Measured properties

Q: What density has been measured for KCl (Fm-3m, sylvite, given as specific gravity)?
A: 1.993 g/cm³.

Q: What density has been measured for Pd5As (monoclinic)?
A: 11.33 g/cm³.